E_g(GaSe) = 2.05 eV. The conduction band of Ga0.6In0.4As lies approximately 0.9 eV above its valence band.